Values from experiment

As measured, Eu4As2Se (I-43d, anti-Th3P4 type) is found to have a unit cell of a = 9.289 Å.
LaSr4(PO4)3O (P63, powder, apatite type) was studied experimentally, and its unit cell equals a = 9.71 Å, c = 7.3 Å.